{"formula": "Co40Fe22Nb8B30 (amorphous)", "source": "measured", "saturation magnetostriction [10⁻⁶]": 2.4}
{"formula": "Co0.199Ni0.801 (polycrystal)", "source": "measured", "saturation magnetostriction [10⁻⁶]": -21}
{"formula": "Fe2O3 (R-3c, hematite, approximate, along [112], 298 K)", "source": "measured", "saturation magnetostriction [10⁻⁶]": 8}
{"formula": "Co46.9Ni35Fe0.7P17.4 (amorphous, 298 K)", "source": "measured", "saturation magnetostriction [10⁻⁶]": -12}
{"formula": "Fe0.552Ni0.448 (polycrystal, 293 K)", "source": "measured", "saturation magnetostriction [10⁻⁶]": 25}
{"formula": "Sm0.65Dy0.35Fe2 (Fd-3m, MgCu2 type, along [111], 298 K)", "source": "measured", "saturation magnetostriction [10⁻⁶]": -1430}
{"formula": "Tb0.6Dy0.4 (approximate strain achieved by rod with axis along basal-plane a-axis, along a, 77 K)", "source": "measured", "saturation magnetostriction [10⁻⁶]": 6400}
{"formula": "Co0.5Fe0.5 (along [111])", "source": "measured", "saturation magnetostriction [10⁻⁶]": 41}
{"formula": "Ho3Fe5O12 (Ia-3d, garnet, along [100], 78 K)", "source": "measured", "saturation magnetostriction [10⁻⁶]": -82}
{"formula": "Fe74Ru6P13C7 (amorphous, melt-quenched ribbon, 298 K)", "source": "measured", "saturation magnetostriction [10⁻⁶]": 18}
{"formula": "Fe2.82Ti0.18O4 (titanomagnetite, along [111], 290 K)", "source": "measured", "saturation magnetostriction [10⁻⁶]": 109}
{"formula": "Co1.1Fe1.9O4 (Fd-3m, spinel, along [100], 298 K)", "source": "measured", "saturation magnetostriction [10⁻⁶]": -250}